Experimental results

By experiment, one obtains for UP2O7 a melting point of 1550 °C.
Measurements on Ga7Rb (incongruent) yield a melting point of 354 °C.
By experiment, one obtains for Pt0.892Rh0.108 (6 wt% Rh) a melting point of 1826 °C.
By experiment, one obtains for TiO2 (P42/mnm, rutile) a melting point of 1875 °C.
By experiment, one obtains for BeNb4O11 a melting point of 1445 °C.
Measurements on VSi2 (hexagonal) yield a melting point of 1650 °C.
By experiment, one obtains for BaCl2 (Fm-3m, β, melting peak partly overlaps transition peak) a melting point of 958.5 °C.
Measurements on Ti (β) yield a melting point of 1663 °C.
Measurements on WC (hexagonal) yield a melting point of 2900 °C.
Measurements on Li3Hg (congruent) yield a melting point of 375 °C.
By experiment, one obtains for MgAl2O4 a melting point of 2105 °C.
Measurements on NaI (Tl-doped scintillator) yield a melting point of 651 °C.
Measurements on Y2O3 (cubic) yield a melting point of 2430 °C.
Measurements on N2H5I yield a melting point of 125 °C.
Measurements on ScN (face-centred cubic) yield a melting point of 2600 °C.
Measurements on Ag0.325Cd0.675 (δ) yield a melting point of 592 °C.